Values from experiment

In the laboratory, MnB (higher-frequency line of two, for Mn, 300 K) shows a hyperfine field of 206 kOe. According to lab measurements, Mn2CoSn (Pm-3m, B2 (disordered), component of broad field distribution, disordered alloy, for Sn, 50 K) has a hyperfine field of 120 kOe. According to lab measurements, Y3Fe5O12 (amorphous, mean over distribution of Fe3+ sites, for Fe, 4.2 K) has a hyperfine field of 450 kOe. In the laboratory, Sm (for Sm, 4.2 K) shows a hyperfine field of 3450 kOe. In the laboratory, Fe (131Xe impurity implanted at room temperature, unannealed, low-field site, vacancy-associated, for Xe) shows a hyperfine field of 270 kOe. According to lab measurements, Co2ZrSn (Co site, low temperature, for Co) has a hyperfine field of 45 kOe. According to lab measurements, CoO (at Fe2+ probe ions, for Fe, 243 K) has a hyperfine field of 169 kOe. In the laboratory, La0.8Sr0.2Mn0.8Fe0.2O3 (powder, Fe3+ sextet, 26.5% abundance, for Fe, 15 K) shows a hyperfine field of 418 kOe. According to lab measurements, Fe (dilute substitutional Xe-131 impurity in Fe, implanted I-131 source, for Xe, 8 K) has a hyperfine field of 1510 kOe. In the laboratory, Fe2Zr (Fd-3m, C15, for Zr) shows a hyperfine field of 125 kOe. According to lab measurements, K3Fe(CN)6 (below the Néel temperature of 0.13 K, for Fe) has a hyperfine field of 193 kOe. According to lab measurements, Ni (Sn-119 impurity in Ni host, for Sn, 100 K) has a hyperfine field of 18 kOe. According to lab measurements, Na2MnFeF7 (Fe site 2, for Fe, 83 K) has a hyperfine field of 297 kOe. According to lab measurements, SmFe11Ti (I4/mmm, ThMn12 type, average over sites, approximate, composition converted from weight percent, for Fe, 298 K) has a hyperfine field of 250 kOe. In the laboratory, Sm3Fe5O12 (Ia-3d, garnet, for Sm, 20 K) shows a hyperfine field of 3080 kOe. According to lab measurements, Y3Fe4.57Cr0.43O12 (polycrystal, garnet, Cr3+ on octahedral (16a) site, for Cr, 4.2 K) has a hyperfine field of 327 kOe.